Experimental results

| formula | Curie-Weiss temperature [K], measured |
|---|---|
| Cr0.5Cu0.5PS3 | 31.5 |